compound	resistivity (experimental) [μΩ cm]
Cu0.683Ni0.317 (70 wt% Cu, 300 K)	36.76
Hg (solid, residual resistivity subtracted, 200 K)	18.4
Ti (film, hexagonal, actual value of production-line electrode film)	86.5
WSi2	70
Ni4Mo (polycrystal, fcc, short-range ordered, short-range ordered, cooled at 60 C/min from 1300 C, 298 K)	144
Rh (298 K)	4.81
Ca (298 K)	3.57
Cr (residual resistivity subtracted, 295 K)	12.9
Cu0.508Au0.492 (25 wt% Cu, 400 K)	14.94
Au	2.03
Pt0.546Ni0.454 (Pt-20 wt% Ni)	35
ThC (0.25% free carbon, 298 K)	25